CoO (cubic) by measurement -> magnetic order antiferromagnetic
CsFeF3 (6H hexagonal perovskite) by measurement -> magnetic order ferrimagnetic
EuErCuTe3 (Cmcm, KZrCuS3 type) by measurement -> magnetic order ferrimagnetic
Dy2BaNiO5 by measurement -> magnetic order antiferromagnetic